Laboratory data

KF (2p3/2, for K) by measurement -> core-level binding energy 292.5 eV
InS (3d5/2, for In) by measurement -> core-level binding energy 444.4 eV
AlN (film, 1s, N-implanted Al, 1x10^18 ions/cm2, at projected range depth, for N) by measurement -> core-level binding energy 396.8 eV
GaAs (3d, relative to valence band maximum, for Ga) by measurement -> core-level binding energy 18.81 eV
TeO2 (O 1s, for O) by measurement -> core-level binding energy 530.5 eV
BaTiO3 (film, hexagonal, 1s, nanocrystals in amorphous film, for O) by measurement -> core-level binding energy 529.02 eV
Fe2O3 (Fe 2p3/2, for Fe) by measurement -> core-level binding energy 710.7 eV
Pd (3d5/2, for Pd) by measurement -> core-level binding energy 335.7 eV
Al2O3 (α, 2p, for Al) by measurement -> core-level binding energy 73.85 eV
As2O3 (3d, for As) by measurement -> core-level binding energy 45.8 eV
KCl (2p1/2, for Cl) by measurement -> core-level binding energy 200.2 eV
GaAs ((110) face, 3d, relative to valence band maximum, corrected for surface shift to bulk, for Ga) by measurement -> core-level binding energy 18.75 eV
LiNi0.6Co0.1Mn0.3O2 (O 1s, metal-oxygen lattice peak, cathode after 100 cycles, for O) by measurement -> core-level binding energy 529.7 eV
GaF3 (3p3/2, for Ga) by measurement -> core-level binding energy 108.2 eV
CuAl0.999Eu0.001O2 (delafossite, Al 2p, C 1s at 284.6 eV, electrospun fibres, for Al) by measurement -> core-level binding energy 74.52 eV
NdAsO4 (3d5/2, relative to vacuum level, for Nd) by measurement -> core-level binding energy 990 eV